Values from experiment

Task: give the experimental result for SeO2 (298 K).
Answer: standard entropy 66.72 J/(mol K)

Q: What standard entropy has been measured for Tl (hcp, 298 K)?
A: 64.6 J/(mol K).